Measured properties

Researchers measured SrFe12O19 (P63/mmc, magnetoplumbite, 298 K) and found that its saturation magnetisation is 0.48 T. When LuFeO3 (weak ferromagnetism of canted antiferromagnet, along easy axis, along c, 298 K) is measured, the saturation magnetisation is 0.0119 T. Researchers measured EuO (cubic, 0 K) and found that its saturation magnetisation is 2.4 T. Researchers measured Ni (saturation flux density, 99.8% pure) and found that its saturation magnetisation is 0.61 T. Researchers measured Co (along [0001], 286.61 K) and found that its saturation magnetisation is 1.818 T. When Ni is measured, the saturation magnetisation is 0.628 T. Researchers measured Ni0.475Zn0.475Fe2.05O4 (Fd-3m, ceramic, spinel, at 10 kOe, 1.69% porosity) and found that its saturation magnetisation is 0.5106 T. Researchers measured La0.6Lu2.1Sm0.3Ga0.9Fe4.1O12 (Ia-3d, film, garnet) and found that its saturation magnetisation is 0.0511 T. When CoFe (nominal 50% Co binary alloy) is measured, the saturation magnetisation is 2.45 T. When Fe (bcc) is measured, the saturation magnetisation is 2.199 T. Researchers measured Sm2Fe17N3 (slightly nitrogen-deficient, N3-delta, 373 K) and found that its saturation magnetisation is 1.47 T. When Ni (138 K) is measured, the saturation magnetisation is 0.63 T. Researchers measured Fe78Si9B13 (amorphous) and found that its saturation magnetisation is 1.58 T. When Fe80P13C7 (amorphous) is measured, the saturation magnetisation is 1.4 T. When Fe0.879Si0.121 (6.5 wt% Si, 298 K) is measured, the saturation magnetisation is 1.8 T. Researchers measured Fe0.909Si0.091 (composition converted from wt% Si) and found that its saturation magnetisation is 1.93 T. Researchers measured CrO2 (powder) and found that its saturation magnetisation is 0.503 T. Researchers measured PbFe12O19 (film, M-type hexaferrite, polycrystalline film, pulsed laser deposited on Si/SiO2) and found that its saturation magnetisation is 0.352 T. When Ni (298 K) is measured, the saturation magnetisation is 0.62 T. Researchers measured NiFe2O4 (Fd-3m, film, spinel, on Nd3Ga5O12, annealed at 1100 C for 3 h) and found that its saturation magnetisation is 0.335 T. Researchers measured Cu0.6Zn0.4Fe2O4 (film, spinel, as-sputtered on glass, 5 mTorr Ar, nanocrystalline, along in-plane, 298 K) and found that its saturation magnetisation is 0.158 T. Researchers measured Co2FeSi (Fm-3m, film, L2_1, 298 K) and found that its saturation magnetisation is 1.281 T. Researchers measured Nd0.6Zr0.4Fe10Si2 (I4/mmm, ThMn12 type, 298 K) and found that its saturation magnetisation is 1.25 T. When FeOOH (goethite, weak parasitic ferromagnetism, approximate) is measured, the saturation magnetisation is 0.0025 T.